Laboratory data

- Gd3S4 (constant across the Gd2S3-Gd3S4 single-phase region): unit cell (lab-measured) a = 8.375 Å
- AgF (cF8): unit cell (lab-measured) a = 4.92 Å
- KTaO3 (Pm-3m, perovskite, cubic, 298 K): unit cell (lab-measured) a = 3.989 Å
- MgSiO3 (perovskite, quenched from high pressure): unit cell (lab-measured) a = 4.78 Å, b = 4.93 Å, c = 6.9 Å